CaSO4 (at 589 nm, anhydrite, single value) | measured | refractive index 1.6
VOSO4(H2O)5 (at 589 nm, minasragrite, middle principal value) | measured | refractive index 1.5
FeOOH (Pnma, at 589 nm, goethite, least principal value) | measured | refractive index 2.3
PbBr2 (at 589 nm, greatest principal value) | measured | refractive index 2.6
SmF3 (at 589 nm, greatest principal value) | measured | refractive index 1.6
Si (at 7000 nm) | measured | refractive index 3.4
Al2O3 (film, epitaxial film, Al coordination 4 inferred, not corundum) | measured | refractive index 1.6
MgSO4(H2O)7 (at 589 nm, epsomite, single listed value) | measured | refractive index 1.5
As40S30Se30 (amorphous, film, at 632.8 nm, after halogen lamp exposure) | measured | refractive index 2.8
Si (at 206.6 nm) | measured | refractive index 1
Cu2B2Cl2O4(H2O)4 (P4/nmm, at 589 nm, bandylite, in the basal plane) | measured | refractive index 1.7
YAlO3 (Nd-doped, along c) | measured | refractive index 1.9
Ta2O5 (film, anti-reflection coating) | measured | refractive index 2.1
PbAlF3(OH)2 (P-1, at 589 nm, artroeite, least principal value) | measured | refractive index 1.6
(NH4)2Mg2(SO4)3 (P213, at 589 nm, efremovite) | measured | refractive index 1.6
Na2B4O7(H2O)5 (at 589 nm, anisotropic crystal) | measured | refractive index 1.5